Values from experiment

As measured, HfO2 (2 kg load) is found to have a Vickers hardness of 1050 kgf/mm².
Nb (Im-3m, polycrystal, bcc, annealed, commercial purity, 298 K) was studied experimentally, and its Vickers hardness equals 54 kgf/mm².
Mg was studied experimentally, and its Vickers hardness equals 45 kgf/mm².
As measured, BN (cubic) is found to have a Vickers hardness of 4500 kgf/mm².
As measured, Fe2B (film, approximate, boride layer grown on steel 45 by low-temperature salt-bath boriding) is found to have a Vickers hardness of 1700 kgf/mm².
As measured, Cu5FeS4 (bornite, natural mineral, mean of reported values) is found to have a Vickers hardness of 103 kgf/mm².
VN was studied experimentally, and its Vickers hardness equals 1500 kgf/mm².
As measured, Si3N4 (P31c, (001) face, α, HV 0.3) is found to have a Vickers hardness of 2200 kgf/mm².
Rh0.8Cu0.2 (microhardness HV0.02) was studied experimentally, and its Vickers hardness equals 484 kgf/mm².
As measured, W (Im-3m, bcc, drawn and annealed) is found to have a Vickers hardness of 480 kgf/mm².
As measured, Al2O3 (R-3c, corundum) is found to have a Vickers hardness of 2110 kgf/mm².
As measured, Mo0.628W0.372 (411 K) is found to have a Vickers hardness of 162 kgf/mm².
ZrO2 (load 0.05 kgf) was studied experimentally, and its Vickers hardness equals 1600 kgf/mm².
Cr3C2 (orthorhombic, 50 kg load) was studied experimentally, and its Vickers hardness equals 1400 kgf/mm².
TiN (film, sputtered coating on X155CrVMo12-1 steel, HV0.025) was studied experimentally, and its Vickers hardness equals 1860 kgf/mm².
As measured, Cr3C2 (orthorhombic, microhardness) is found to have a Vickers hardness of 1300 kgf/mm².
FeS2 (pyrite, natural mineral, mean of reported values) was studied experimentally, and its Vickers hardness equals 1380 kgf/mm².
As measured, DyTaO4 (M) is found to have a Vickers hardness of 534 kgf/mm².
Sc (P63/mmc, (000-1) face, hcp) was studied experimentally, and its Vickers hardness equals 140 kgf/mm².
As measured, Mo0.998Pt0.002 (411 K) is found to have a Vickers hardness of 139 kgf/mm².
As measured, WMoTaTi (polycrystal, bcc, selective laser melted, 95.4% dense) is found to have a Vickers hardness of 617 kgf/mm².
CuSbS2 (chalcostibite) was studied experimentally, and its Vickers hardness equals 276 kgf/mm².
As measured, VC (face-centred cubic) is found to have a Vickers hardness of 2010 kgf/mm².
As measured, TiN (film, typical hard coating on cutting tools, ±400) is found to have a Vickers hardness of 2500 kgf/mm².